Al4(PO4)3(OH)3 (trolleite, monoclinic) by measurement -> unit cell b = 7.16 Å
Ca(Sm0.5Nb0.5)O3 (monoclinic) by measurement -> unit cell a = 4.04 Å, b = 4.04 Å, c = 4.04 Å
Cu3Se2 (umangite) by measurement -> unit cell a = 6.4 Å, c = 4.28 Å
RbNiCrF6 (powder, cubic) by measurement -> unit cell a = 10.21 Å